Reported measurements

Ag0.733Cd0.267 (for Cd, 799 to 1068 K) | lab-measured | diffusion prefactor D0 0.253 cm²/s
Al0.965Zn0.035 (interdiffusion, for Zn, 723 to 881 K) | lab-measured | diffusion prefactor D0 0.28 cm²/s